Laboratory data

formula, source, resistivity [μΩ cm]
"Ta (body-centered cubic, 1273 K)", measured, 54
Os (295 K), measured, 9.13
In (293 K), measured, 9.16
Mo (273 K), measured, 5.08
"Ho (ideal, residual resistivity subtracted, 295 K)", measured, 77.7
"Fe0.105Ni0.895 (polycrystal, 273 K)", measured, 11.4
"YBa2Cu4O8 (in the basal plane, 300 K)", measured, 75
Fe (293 K), measured, 10.15
"Pr (polycrystal, 273.2 K)", measured, 65
Pb (293 K), measured, 20
"Pu (δ′, 735 K)", measured, 102.1
"Nb0.2Ti0.8 (polycrystal, annealed 1000 C, water quenched, 300 K)", measured, 110